By experiment, one obtains for Fe(NO3)3(H2O)9 (relative to natural iron at room temperature, for Fe, 293 K) an isomer shift of 0.38 mm/s. Measurements on Li0.86Fe0.05Ta0.95S2 (P-3m1, powder, 1T, relative to Fe metal; doublet 2 of 2, for Fe, 298 K) yield an isomer shift of 0.75 mm/s. By experiment, one obtains for SnBr2 (relative to α-Sn, for Sn) an isomer shift of 2.1 mm/s. Measurements on Sn0.05Fe2.95O4 (ceramic, spinel, relative to BaSnO3 source, for Sn, 298 K) yield an isomer shift of 0.2 mm/s. Measurements on Sm2BaZn0.99Fe0.01O5 (Pnma, powder, relative to alpha-Fe at 300 K; additional doublet, for Fe, 298 K) yield an isomer shift of 0.13 mm/s. By experiment, one obtains for Mg0.75Mn0.5Fe1.75O4 (against Co57 in Pt source; second of two spectra, for Fe, 293 K) an isomer shift of -0.01 mm/s. By experiment, one obtains for CoTiO3 (relative to Fe; Fe probe in CoTiO3, for Fe, 4.2 K) an isomer shift of 1.2 mm/s. By experiment, one obtains for FeZnF5(H2O)2 (relative to metallic Fe, for Fe, 80 K) an isomer shift of 0.55 mm/s. Measurements on Nd5Fe2B6 (vs alpha-Fe, Fe 6c site, for Fe, 295 K) yield an isomer shift of 0.19 mm/s. Measurements on Li0.5Mg0.3Cr1.25Fe1.05O4 (ceramic, spinel, against alpha-Fe, tetrahedral A site, for Fe, 77 K) yield an isomer shift of 0.42 mm/s. By experiment, one obtains for BaFe12O19 (hexaferrite, 4f2 site, relative to alpha-Fe, for Fe, 80 K) an isomer shift of 0.37 mm/s. By experiment, one obtains for Y3Fe5O12 (Ia-3d, powder, garnet, 16(a) site, relative to alpha-Fe at room temperature, for Fe, 298 K) an isomer shift of 0.39 mm/s.